Values from experiment

LiCl (Fm-3m, NaCl structure) was studied experimentally, and its Schottky defect formation energy equals 2.2 eV.